[measured] MgSiO3 (Pbca, orthoenstatite, 298 K): standard entropy = 66.27 J/(mol K)
[measured] Na2Cr2O7 (298 K): standard entropy = 277 J/(mol K)